{"formula": "ClF (solid, triple point)", "source": "experimental", "melting point [°C]": -154}
{"formula": "SO3 (gamma)", "source": "experimental", "melting point [°C]": 17}
{"formula": "FeAl2O4 (Fd-3m, hercynite (spinel))", "source": "experimental", "melting point [°C]": 1750}
{"formula": "AgAsSe2", "source": "experimental", "melting point [°C]": 390}
{"formula": "RbCl", "source": "experimental", "melting point [°C]": 726}
{"formula": "Tl2GeS3 (congruent)", "source": "experimental", "melting point [°C]": 497}
{"formula": "Na2S", "source": "experimental", "melting point [°C]": 1160}
{"formula": "TlBiS2 (R-3m, rhombohedral)", "source": "experimental", "melting point [°C]": 740}
{"formula": "K2TaCl5", "source": "experimental", "melting point [°C]": 560}
{"formula": "Co3Si (P63/mmc, Ni3Sn type, incongruent)", "source": "experimental", "melting point [°C]": 1210}
{"formula": "H2SeO4(H2O)", "source": "experimental", "melting point [°C]": 26}
{"formula": "Cs (bcc)", "source": "experimental", "melting point [°C]": 28}